In the laboratory, Na3.59Eu2.41GaSb4 (hexagonal, 200 K) shows a unit cell of a = 10.114 Å, c = 7.805 Å.
In the laboratory, LiYF4 (I41/a) shows a unit cell of a = 5.197 Å, c = 10.735 Å.
According to lab measurements, PrOFeAs (orthorhombic, 5 K) has a unit cell of a = 5.637 Å, b = 5.606 Å, c = 8.597 Å.
According to lab measurements, (NH4)2.46Cs0.54Ga2(PO4)3 (monoclinic) has a unit cell of a = 13.392 Å, b = 10.358 Å, c = 9.044 Å.
In the laboratory, NbBr5 (powder, orthorhombic) shows a unit cell of a = 6.125 Å.
In the laboratory, LaPdO3 (orthorhombic, Pbnm setting) shows a unit cell of a = 5.589 Å, b = 5.85 Å, c = 7.866 Å.
In the laboratory, Bi38O42(SO4)15 (leguernite) shows a unit cell of a = 11.249 Å, b = 5.657 Å, c = 11.914 Å.
In the laboratory, Sn0.25Pt0.75O2 (powder, orthorhombic CaCl2 type) shows a unit cell of a = 4.531 Å, b = 4.603 Å, c = 3.162 Å.
According to lab measurements, PbSeO4 (powder, α) has a unit cell of a = 7.16 Å, b = 7.41 Å, c = 6.97 Å.
In the laboratory, Cu7Hg6 (kolymite) shows a unit cell of a = 9.418 Å.
In the laboratory, Os2Si3 (orthorhombic Ru2Si3 type, 300 K) shows a unit cell of a = 11.124 Å, b = 8.932 Å, c = 5.57 Å.
In the laboratory, Se (α (monoclinic)) shows a unit cell of a = 9.01 Å, c = 11.543 Å.
According to lab measurements, Bi25FeO39 (powder, cubic, secondary phase, calcined at 860 C) has a unit cell of a = 10.117 Å.
In the laboratory, BaTiO3 (cubic, cubic phase, stable above 130 C) shows a unit cell of a = 4.009 Å.
According to lab measurements, K5Ca2Al9Si23O64(H2O)24 (merlinoite) has a unit cell of a = 14.116 Å, b = 14.229 Å, c = 9.946 Å.
According to lab measurements, Sr2Fe0.95Sc0.05ReO6 (polycrystal, double perovskite, orthorhombic, 298 K) has a unit cell of a = 5.573 Å, b = 5.58 Å, c = 7.869 Å.